In the laboratory, Ba4Sm9.3333Ti18O54 (ceramic, microwave frequency) shows a static permittivity of 81.